As measured, CaSO4(H2O)2 (gypsum, 298 K) is found to have an elastic constant C33 of 50.2 GPa.

As measured, Hf (298 K) is found to have an elastic constant C33 of 196.9 GPa.

H2O (P63/mmc, ice Ih, adiabatic, 257 K) was studied experimentally, and its elastic constant C33 equals 15 GPa.

As measured, CsNiF3 is found to have an elastic constant C33 of 64 GPa.

As measured, Al4SiO8 (mullite, 298 K) is found to have an elastic constant C33 of 352.1 GPa.

CaCO3 (R-3c, calcite, 348 K) was studied experimentally, and its elastic constant C33 equals 84.94 GPa.

As measured, Mg (P63/mmc, hcp, 300 K) is found to have an elastic constant C33 of 61.6 GPa.

As measured, SiO2 (α quartz, constant electric field, 298 K) is found to have an elastic constant C33 of 107.1 GPa.

SbSI (ferroelectric, constant field, near the Curie point, 291.05 K) was studied experimentally, and its elastic constant C33 equals 15.3 GPa.

As measured, ZnO (hexagonal, class 6mm) is found to have an elastic constant C33 of 210.9 GPa.

PbMoO4 was studied experimentally, and its elastic constant C33 equals 93.2 GPa.

Ag3SbS3 (R3c, pyrargyrite) was studied experimentally, and its elastic constant C33 equals 35.6 GPa.

Zn (hexagonal, adiabatic, 298 K) was studied experimentally, and its elastic constant C33 equals 61 GPa.

KMg3AlSi3O10(OH)2 (phlogopite, natural crystal, monoclinic treated as hexagonal, 298 K) was studied experimentally, and its elastic constant C33 equals 51 GPa.

Lu (P63/mmc, hcp, 77.2 K) was studied experimentally, and its elastic constant C33 equals 83.35 GPa.

As measured, B (R-3m, β-B) is found to have an elastic constant C33 of 473 GPa.

As measured, Hg (trigonal, 83 K) is found to have an elastic constant C33 of 50.5 GPa.

As measured, BaTiO3 (tetragonal) is found to have an elastic constant C33 of 165 GPa.

Mg2SiO4 (wadsleyite (β), 298 K) was studied experimentally, and its elastic constant C33 equals 273 GPa.

As measured, Gd (hexagonal, 298 K) is found to have an elastic constant C33 of 71.91 GPa.

Pb(Zn0.3183Nb0.6367)Ti0.045O3 (constant field) was studied experimentally, and its elastic constant C33 equals 89 GPa.

As measured, SrCO3 (strontianite (aragonite type), 298 K) is found to have an elastic constant C33 of 75 GPa.

As measured, Mg1.84Fe0.16SiO4 (olivine, 298 K) is found to have an elastic constant C33 of 238 GPa.

NiS (antiferromagnetic semimetal phase, below the first-order transition) was studied experimentally, and its elastic constant C33 equals 190 GPa.

Co (hexagonal, 293 K) was studied experimentally, and its elastic constant C33 equals 358.1 GPa.

As measured, Ca5(PO4)3F (fluoroapatite) is found to have an elastic constant C33 of 185 GPa.

NH4H2AsO4 (I-42d, 293 K) was studied experimentally, and its elastic constant C33 equals 29.56 GPa.

As measured, AlN (P63mc, wurtzite) is found to have an elastic constant C33 of 384.3 GPa.

In (tetragonal, adiabatic, 300 K) was studied experimentally, and its elastic constant C33 equals 44.3 GPa.

As measured, Be (75 K) is found to have an elastic constant C33 of 342.2 GPa.

Ga was studied experimentally, and its elastic constant C33 equals 136.4 GPa.

Zn (P63/mmc, hcp, 298 K) was studied experimentally, and its elastic constant C33 equals 62.3 GPa.